composition & method & Curie-Weiss temperature [K] \\
\hline
Pd0.58In0.42 (Curie-Weiss fit with added temperature-independent term) & experiment & 0 \\
Mn0.052Cu0.948 (approximate, spin-glass alloy) & experiment & 2 \\
Cr0.675S (approximate, fit above 300 K) & experiment & -500 \\
DyCu4Al (P6/mmm, CaCu5 type) & experiment & 20.5 \\
SmFe5Al7 (I4/mmm, ThMn12 type) & experiment & 265 \\
Pb0.95Mn0.05Se (Curie-Weiss fit 300-650 K) & experiment & 0 \\
AgFe3(SO4)2(OH)6 (jarosite) & experiment & -798 \\
CeMn4Al8 (I4/mmm, ThMn12 type) & experiment & 8 \\